Values from experiment

In the laboratory, Cu2S (high-chalcocite (II), hexagonal, 425 K) shows a density of 5.8 g/cm³.
In the laboratory, (NH4)2SiF6 (α (cryptohalite), 298 K) shows a density of 2 g/cm³.
In the laboratory, Al2Cu shows a density of 4.3 g/cm³.
In the laboratory, Rb2CO3 shows a density of 3.5 g/cm³.
According to lab measurements, W (heavily worked) has a density of 19 g/cm³.
According to lab measurements, MgB2 has a density of 2.6 g/cm³.
In the laboratory, Zn3(AsO4)2(H2O)2 (warikahnite) shows a density of 4.2 g/cm³.
According to lab measurements, La5Si4 has a density of 5.4 g/cm³.
According to lab measurements, Bi (α) has a density of 9.8 g/cm³.
In the laboratory, KCl (Fm-3m, NaCl structure) shows a density of 2 g/cm³.
In the laboratory, RbI (initial density of shock-compression sample) shows a density of 3.5 g/cm³.
According to lab measurements, ZrSiO4 (zircon, high zircon, not metamict) has a density of 4.7 g/cm³.